When Pd ((110) face, flat surface, for Xe) is measured, the heat of adsorption is 41 kJ/mol.